Values from experiment

Q: What density has been measured for K (Im-3m, bcc (A2), 78 K)?
A: 0.899 g/cm³.

Q: What density has been measured for Al2Si2O7 (metakaolinite, 298 K)?
A: 2.6 g/cm³.

Q: What density has been measured for Na2Pb(OH)6?
A: 3.943 g/cm³.

Q: What density has been measured for Sr(PO3)2 (amorphous)?
A: 3.2 g/cm³.